Experimental results

Cu (commercial oxygen-free copper, 423 K) by measurement -> thermal conductivity 386 W/(m K)
CrB (zero porosity, 293 K) by measurement -> thermal conductivity 20 W/(m K)
Ru (P63/mmc, close-packed hexagonal, 273 to 373 K) by measurement -> thermal conductivity 105 W/(m K)
Ni3Al (500 K) by measurement -> thermal conductivity 35 W/(m K)
Bi0.5Sb1.5Te3 (lattice part, ingot, 473 K) by measurement -> thermal conductivity 0.7 W/(m K)
Zr (273 to 373 K) by measurement -> thermal conductivity 25 W/(m K)
Si3N4 (ceramic, sintered reaction-bonded ceramic) by measurement -> thermal conductivity 177 W/(m K)
Al6Si2O13 (ceramic, mullite, substrate ceramic, 298 K) by measurement -> thermal conductivity 4.2 W/(m K)